Reported measurements

La0.7Ca0.3MnO3 (2p1/2, Mn4+ component, for Mn) | lab-measured | core-level binding energy 653.8 eV
Zr(OH)4 (O 1s, for O) | lab-measured | core-level binding energy 531.2 eV